Measured properties

[measured] TlSe (α, weighted average of two third-law values, 298.15 K): standard entropy = 103 J/(mol K)